| compound | size of the valence band offset [eV], measured |
|---|---|
| AlAs ((110) face, AlAs grown on GaAs, with GaAs, GaAs's edge is higher) | 0.55 |
| CdTe (average, CdTe(111) on GaAs(001), with GaAs) | 0.1 |
| Zn0.94Ge0.94Ga0.12N2 (film, with GaN) | 1.29 |
| Al2O3 (film, ALD oxide, InGaAs strained on GaAs, with In0.25Ga0.75As, In0.25Ga0.75As's edge is higher) | 3.86 |